Laboratory data

compound, source, shear modulus [GPa]
"Fe (Im-3m, α, Hill average from single-crystal moduli, 298 K)", measured, 81.5
"Al (shear on (111) plane, along [1-10])", measured, 23
"RbF (Fm-3m, rock salt, Hill average from single-crystal constants, 300 K)", measured, 12.74
"Cu (approximate, depends on sample preparation)", measured, 45
"Fe (Im-3m, polycrystal, α)", measured, 82.7
Ti, measured, 43
"Pd (Fm-3m, fcc, annealed, 298 K)", measured, 43.6
"Nb (Im-3m, bcc)", measured, 37.6
"Fe (α, isotropic average from single-crystal constants, 298 K)", measured, 81.5
"Al (polycrystal, rolled)", measured, 24.9
"CaMgSi2O6 (diopside, isotropic mean value for mineral)", measured, 63.6
"PbTe (from measured sound speeds, 300 K)", measured, 21.1